Measured properties

- YBa2Cu3O7 (fully oxygenated, overdoped): superconducting temperature (lab-measured) 89 K